Laboratory data

Measurements on NiO (bulk (lattice) diffusion, for O) yield an activation energy of diffusion of 5.6 eV.
Measurements on Si (neutral-vacancy component, for Al) yield an activation energy of diffusion of 3.41 eV.
Measurements on W (bcc, volume diffusion, for Th) yield an activation energy of diffusion of 5.2037 eV.
By experiment, one obtains for Fe0.745Al0.255 (Im-3m, A2, for Fe) an activation energy of diffusion of 2.26 eV.
By experiment, one obtains for Sc2O3 (for O, 1373 to 1573 K) an activation energy of diffusion of 1.66 eV.
Measurements on Si (for B) yield an activation energy of diffusion of 3.77 eV.
By experiment, one obtains for Be (for H) an activation energy of diffusion of 0.294 eV.
Measurements on Fe (fcc, for Ni) yield an activation energy of diffusion of 2.7766 eV.